Some typical values of the band gap are 2.0 eV for Ag3AsS3, 3.54 eV for SrEr2S4, 2.34 eV for Ce2SiS5 and 1.65 eV for GeS.